Q: What Curie temperature has been measured for FeBO3?
A: 350 K.

Task: give the experimental result for Ni2.15Mn0.70Cr0.15Ga (polycrystal, coincides with martensitic transition).
Answer: Curie temperature 299 K